Values from experiment

By experiment, one obtains for Fe2(SO4)3 (hexagonal, 298 K) a formation enthalpy of -2580 kJ/mol. By experiment, one obtains for NH4ClO4 (orthorhombic, 298 K) a formation enthalpy of -296 kJ/mol. By experiment, one obtains for KAlSi2O6 (leucite, 298 K) a formation enthalpy of -3020 kJ/mol. By experiment, one obtains for Fe2O3 (gamma, 298 K) a formation enthalpy of -804 kJ/mol.